Experimental results

- Bi (single-crystal value for (111)[10-1] glide system): shear modulus (measured) 9.5 GPa
- Sn (tetragonal, along 45.7 deg from c): shear modulus (measured) 18 GPa
- Fe (α, 293 K): shear modulus (measured) 84 GPa
- MgO (periclase, 298 K): shear modulus (measured) 130 GPa
- PbMoO4 (wulfenite, isotropic average, 298 K): shear modulus (measured) 25 GPa
- Au: shear modulus (measured) 29 GPa
- VC (Fm-3m, NaCl type): shear modulus (measured) 159 GPa
- Al67Ti25Fe8 (Pm-3m, L1_2): shear modulus (measured) 78 GPa
- Sc: shear modulus (measured) 29 GPa
- Rh: shear modulus (measured) 153 GPa
- Ho (0 K): shear modulus (measured) 28 GPa
- TeO2 (paratellurite, isotropic average, 298 K): shear modulus (measured) 20 GPa